formula	diffusion prefactor D0 (lab-measured) [cm²/s]
SiO2 (quartz, dry, for O, along c)	2.1e-08
Fe (α, dilute, for N, 273 to 873 K)	0.0066